Task: give the experimental result for Fe5HO8(H2O)4 (ferrihydrite, octahedral Fe3+, distribution fit, for Fe, 298 K).
Answer: quadrupole splitting 0.62 mm/s

Task: give the experimental result for NpCl4 (for Np, 77 K).
Answer: quadrupole splitting 8.8 mm/s